W (along [110]) by measurement -> Young's modulus 384.6 GPa
Al2O3 (ceramic, corundum) by measurement -> Young's modulus 382 GPa
Al (minimum over crystal directions) by measurement -> Young's modulus 62 GPa
Al2O3 (R-3c, α (corundum), approximate value) by measurement -> Young's modulus 440 GPa
C (graphite, whisker, along its axis, 298 K) by measurement -> Young's modulus 686 GPa
C (Fd-3m, diamond, natural diamond, 296 K) by measurement -> Young's modulus 1080 GPa
SiO2 (amorphous, fused silica, 70 K) by measurement -> Young's modulus 70 GPa
Si (finite-element analysis of load-displacement data, 1043 K) by measurement -> Young's modulus 125 GPa
Zn (hcp) by measurement -> Young's modulus 92 GPa
Ti (P63/mmc, α) by measurement -> Young's modulus 107.87 GPa
C (monolayer, graphene, effective value, approximate, in the basal plane) by measurement -> Young's modulus 1000 GPa
BeO (hexagonal) by measurement -> Young's modulus 296 GPa
Be (fibre or wire) by measurement -> Young's modulus 300 GPa
Ti0.615V0.385 (Im-3m, polycrystal, β (bcc), VRH average of measured single-crystal constants) by measurement -> Young's modulus 90.9 GPa
W (polycrystal, wire) by measurement -> Young's modulus 413.69 GPa
Cu (polycrystal, oxygen-free copper, 298 K) by measurement -> Young's modulus 117 GPa
Ge (along [111], 73 K) by measurement -> Young's modulus 158.2 GPa
Cu (polycrystal, maximum over directions in textured polycrystal, 298 K) by measurement -> Young's modulus 135 GPa
TiB2 (298 K) by measurement -> Young's modulus 560 GPa
Au (fcc, annealed, 293 K) by measurement -> Young's modulus 79 GPa
Al (polycrystal, microwave sintered and hot extruded) by measurement -> Young's modulus 71.65 GPa
Cd (polycrystal, as cast, 298 K) by measurement -> Young's modulus 61.29 GPa
Al by measurement -> Young's modulus 70.26 GPa
PbS (galena) by measurement -> Young's modulus 83.3 GPa